CuIn2Se3.5
Band gap: 1.22 eV

Cu2FeSnS4
Band gap: 1.5 eV